Values from experiment

Si (for P, 1373 K) by measurement -> diffusion coefficient 4.2e-13 cm²/s
NaAlSi2O6(H2O) (analcime, for H2O, 298 K) by measurement -> diffusion coefficient 1.5e-12 cm²/s